Laboratory data

formula, source, bond length [Å]
"As2O3 (cubic, for As-O)", experimental, 1.8